Values from experiment

Au0.35Ni0.65 (polycrystal, for Au) | measured | activation energy of diffusion 204 kJ/mol